Measured properties

Experiment gives Ni2P (Fe2P type) a unit cell of a = 5.85 Å, c = 3.37 Å.
Experiment gives Si2CuP3 (zinc blende type, cubic, disordered metal atoms) a unit cell of a = 5.25 Å.
Experiments find that BaFe11AlO19 (powder, M-type hexaferrite) has a unit cell of a = 5.864 Å, c = 23.1 Å.
Experiment gives SrMoO3 (Pm-3m, cubic perovskite) a unit cell of a = 3.975 Å.
Experiments find that HoS (Fm-3m, NaCl type) has a unit cell of a = 5.465 Å.
Experiment gives FeAsS (arsenopyrite type, 298 K) a unit cell of b = 5.72 Å.
Experiment gives BaZnBi2 (I4/mmm, SrZnBi2 type) a unit cell of a = 4.846 Å, c = 21.98 Å.
Experiment gives InTe (Fm-3m, powder, NaCl type, metastable, retained from high pressure) a unit cell of a = 6.154 Å.
Experiment gives GeSe0.825Te0.175 (hexagonal, 606 K) a unit cell of a = 3.811 Å, c = 15.66 Å.
Experiment gives Zr(NO3)4(H2O)5 (triclinic) a unit cell of a = 8.05 Å, b = 8.2 Å, c = 10.6 Å.
Experiment gives Cs2RbPdF6 (Fm-3m, cubic, 393 K) a unit cell of a = 9.22 Å.
Experiment gives Nb2C (hexagonal, in equilibrium with NbC, 32.4 at.% C overall) a unit cell of a = 3.119 Å, c = 4.966 Å.